Measured properties

compound & method & elastic constant C12 [GPa] \\
\hline
NaCl (Fm-3m, NaCl structure, adiabatic, 298 K) & experiment & 12.6 \\
KI (298 K) & experiment & 4.7 \\
Al (Fm-3m, fcc) & experiment & 62 \\
MoSi2 (I4/mmm, C11b, 0 K values, 0 K) & experiment & 115 \\
C (graphite, 293 K) & experiment & 180 \\
SiC (α (hexagonal), 298 K) & experiment & 95 \\
KF (Fm-3m, rocksalt) & experiment & 15 \\
CaF2 (fluorite, 298 K) & experiment & 47 \\
NaCl (halite, 500 K) & experiment & 12.32 \\
Al4SiO8 (mullite, 298 K) & experiment & 103.1 \\
Co (hexagonal, 298 K) & experiment & 159 \\
Lu (P63/mmc, hcp, 300 K) & experiment & 32 \\